Measured properties

By experiment, one obtains for CdS (approximate, for Cl, 1073 K) a diffusion coefficient of 3e-10 cm²/s.
By experiment, one obtains for AgMg (50.03 at.% Mg, for Ag, 822.8 K) a diffusion coefficient of 5.81e-12 cm²/s.
By experiment, one obtains for SiO2 (self-diffusion, for O, 1273 K) a diffusion coefficient of 1.3e-18 cm²/s.
Measurements on Pr (polycrystal, β, for Co, 1092 K) yield a diffusion coefficient of 4.9e-05 cm²/s.
Measurements on Ni (volume diffusion, for Au, 1273 K) yield a diffusion coefficient of 4.5e-11 cm²/s.
Measurements on Fe (γ, for Mn, 1373 K) yield a diffusion coefficient of 2e-11 cm²/s.
By experiment, one obtains for CoO (for Co, 1273 K) a diffusion coefficient of 1e-09 cm²/s.
Measurements on CoTe (P63/mmc, NiAs type, for Co, 683 K) yield a diffusion coefficient of 1.6e-09 cm²/s.
By experiment, one obtains for Fe0.98V0.02 (γ, chemical diffusion, for V, 1623 K) a diffusion coefficient of 2.6e-10 cm²/s.
By experiment, one obtains for FeMn2O4 (spinel, self-diffusion, in air, for Mn, 1593 K) a diffusion coefficient of 8.7e-10 cm²/s.
By experiment, one obtains for Ag0.636Au0.364 (partial (intrinsic) chemical diffusion coefficient, for Au, 1213 K) a diffusion coefficient of 1.7e-09 cm²/s.
By experiment, one obtains for Cu0.97Sn0.03 (polycrystal, for Sn, 1089 K) a diffusion coefficient of 2e-09 cm²/s.
Measurements on LiOH (for Li, 298 K) yield a diffusion coefficient of 7.3e-11 cm²/s.
Measurements on Fe (for C, 1373 K) yield a diffusion coefficient of 4.5e-07 cm²/s.
Measurements on CdS (for Yb, 1233 K) yield a diffusion coefficient of 1.3e-09 cm²/s.
Measurements on Fe (γ, interstitial, for H, 1273 K) yield a diffusion coefficient of 0.00019 cm²/s.
By experiment, one obtains for KBr (solute listed as Br2, not self-diffusion, for Br, 873 K) a diffusion coefficient of 0.00026 cm²/s.
By experiment, one obtains for Ag (for O, 1123 K) a diffusion coefficient of 2.65e-05 cm²/s.
By experiment, one obtains for Al (at melting point, for Si, 933 K) a diffusion coefficient of 5e-08 cm²/s.
By experiment, one obtains for Ti (α, for O, 1223 K) a diffusion coefficient of 2.1e-09 cm²/s.
Measurements on Ti (hcp, for C, 773 K) yield a diffusion coefficient of 3e-12 cm²/s.
By experiment, one obtains for Fe (austenite, 4 at% C, for C, 1401 K) a diffusion coefficient of 1.59e-06 cm²/s.
Measurements on Fe (chemical diffusion, initial 22 at% Ni, for Ni, 1473 K) yield a diffusion coefficient of 9.3e-11 cm²/s.
By experiment, one obtains for Cu (for Zn, 773 K) a diffusion coefficient of 4e-14 cm²/s.
Measurements on Ti0.965V0.035 (β, partial diffusion coefficient, for Ti, 1523 K) yield a diffusion coefficient of 1.31e-09 cm²/s.
By experiment, one obtains for Cu1.89Se (interdiffusion against Cu1.89Ag0.05Se, for Ag, 471 K) a diffusion coefficient of 2e-06 cm²/s.
By experiment, one obtains for Fe0.99Ni0.01 (α, chemical interdiffusion, for Ni, 973 K) a diffusion coefficient of 2.9e-14 cm²/s.
Measurements on Ge (for Mg, 1173 K) yield a diffusion coefficient of 8e-09 cm²/s.
Measurements on Cu (interdiffusion, 7.5-11.8 at.% Ni initially, for Ni, 1223 K) yield a diffusion coefficient of 2.1e-10 cm²/s.
By experiment, one obtains for Au0.83Pd0.17 (partial (intrinsic) coefficient in chemical gradient, for Pd, 1048 K) a diffusion coefficient of 6.95e-12 cm²/s.
Measurements on Pr (polycrystal, β, for Co, 1151 K) yield a diffusion coefficient of 5e-05 cm²/s.
By experiment, one obtains for Fe (γ, for Fe, 1173 K) a diffusion coefficient of 3e-13 cm²/s.